Values from experiment

According to lab measurements, BN (hexagonal (α-BN), under at least 50 bar nitrogen) has a melting point of 3100 °C.

In the laboratory, LiCl shows a melting point of 612 °C.

In the laboratory, Tb2GeSe5 shows a melting point of 1050 °C.

In the laboratory, TiN shows a melting point of 2950 °C.

In the laboratory, BaAlF5 shows a melting point of 895 °C.

According to lab measurements, TlSn2I5 has a melting point of 314 °C.

According to lab measurements, Ta2O5 (rhombic) has a melting point of 1785 °C.

According to lab measurements, Ca3SiO5 has a melting point of 2150 °C.

In the laboratory, (LaAlO3)0.3(Sr2AlTaO6)0.7 shows a melting point of 1840 °C.

According to lab measurements, Ba3MgTa2O9 (approximate value) has a melting point of 3000 °C.

In the laboratory, TiC shows a melting point of 3180 °C.

In the laboratory, Ba(NH2)2 shows a melting point of 290 °C.

In the laboratory, XeF2(IF5) shows a melting point of 102 °C.

According to lab measurements, NiFe2O4 has a melting point of 1660 °C.

In the laboratory, NaBO2 shows a melting point of 966 °C.

In the laboratory, Mg12Ce (I4/mmm, tetragonal) shows a melting point of 616 °C.

In the laboratory, Na2SO4(H2O)10 (metastable congruent melting) shows a melting point of 34 °C.

In the laboratory, YAlO3 (orthorhombic perovskite (YAP)) shows a melting point of 1875 °C.

According to lab measurements, Sc2O3 has a melting point of 2450 °C.

In the laboratory, MnO shows a melting point of 1842 °C.

According to lab measurements, HgBr2 has a melting point of 235 °C.

In the laboratory, SiF4 shows a melting point of -90.3 °C.

According to lab measurements, MgO (periclase) has a melting point of 2832 °C.

According to lab measurements, La2S3 (I-43d, γ, Th3P4-defect structure) has a melting point of 2100 °C.

In the laboratory, Mg (hexagonal) shows a melting point of 650 °C.

In the laboratory, WC (approximate) shows a melting point of 2770 °C.

In the laboratory, PbI2 (hexagonal layered) shows a melting point of 405 °C.

According to lab measurements, Pb2V2O7 has a melting point of 720 °C.

In the laboratory, Ta2O5 (rhombic) shows a melting point of 1872 °C.

In the laboratory, ZrO2 (cubic) shows a melting point of 2706 °C.

According to lab measurements, MgZn2 has a melting point of 588 °C.

According to lab measurements, CsI (Tl-activated scintillator) has a melting point of 620 °C.